TiB2 (hexagonal) by measurement -> density 4.4 g/cm³
UO2 (uraninite) by measurement -> density 11 g/cm³
Er (P63/mmc, hcp) by measurement -> density 9.1 g/cm³
Be3N2 (α, cubic, theoretical (X-ray) density) by measurement -> density 2.7 g/cm³
Fe3P by measurement -> density 7.1 g/cm³
LuAlO3 (perovskite) by measurement -> density 8.3 g/cm³
NH4CuCl3 (P21/c) by measurement -> density 2.4 g/cm³
Ag2HgGeS4 (orthorhombic, calculated from X-ray cell) by measurement -> density 5.6 g/cm³
MgF2 (polycrystal, hot-pressed) by measurement -> density 3.2 g/cm³
BiCl3 (printed as specific gravity) by measurement -> density 4.8 g/cm³
UO2 (uraninite, cubic) by measurement -> density 11 g/cm³
BaGe2S5 (cubic, calculated from X-ray cell) by measurement -> density 3.5 g/cm³